Measured properties

## Pr (polycrystal, β, for Ag, 1073 to 1173 K)
Measured results
activation energy of diffusion: 21.5 kcal/mol

## Mg2SiO4 (forsterite, anhydrous, gas exchange, for O)
Measured results
activation energy of diffusion: 99.3 kcal/mol

## Ni (Fm-3m, fcc, for Si, 1373 to 1573 K)
Measured results
activation energy of diffusion: 61.7 kcal/mol

## Ti (polycrystal, β, low-energy term of two-exponential fit, for P, 1218 to 1873 K)
Measured results
activation energy of diffusion: 24.1 kcal/mol

## W (for Re, 2373 to 2673 K)
Measured results
activation energy of diffusion: 141 kcal/mol

## Nb0.1Ta0.9 (chemical interdiffusion, for Nb, 2273 to 2653 K)
Measured results
activation energy of diffusion: 99 kcal/mol

## NaAlSi2O6(H2O) (analcime, self-diffusion of zeolitic water, for H2O)
Measured results
activation energy of diffusion: 17 kcal/mol

## Nb0.949Zr0.051 (for Nb)
Measured results
activation energy of diffusion: 108 kcal/mol